Reported measurements

Researchers measured MgO (293 to 1273 K) and found that its linear thermal expansion coefficient is 14.2 10⁻⁶/K.
When C (graphite, mean coefficient, along c) is measured, the linear thermal expansion coefficient is 27 10⁻⁶/K.
When ZnSe (cubic) is measured, the linear thermal expansion coefficient is 7.1 10⁻⁶/K.
When Gd (P63/mmc, hcp) is measured, the linear thermal expansion coefficient is 9.4 10⁻⁶/K.
Researchers measured GaN and found that its linear thermal expansion coefficient is 6 10⁻⁶/K.
Researchers measured Nb and found that its linear thermal expansion coefficient is 6.8 10⁻⁶/K.
Researchers measured Al0.03Ga0.97As and found that its linear thermal expansion coefficient is 5.4 10⁻⁶/K.
When Ti (average engineering value) is measured, the linear thermal expansion coefficient is 8.8 10⁻⁶/K.
Researchers measured Pu (Fddd, γ) and found that its linear thermal expansion coefficient is 31 10⁻⁶/K.
When Cd (at STP) is measured, the linear thermal expansion coefficient is 30 10⁻⁶/K.
Researchers measured MgGa2O4 (Fd-3m, spinel, 298 K) and found that its linear thermal expansion coefficient is 6 10⁻⁶/K.
When Cu (600 K) is measured, the linear thermal expansion coefficient is 18.6 10⁻⁶/K.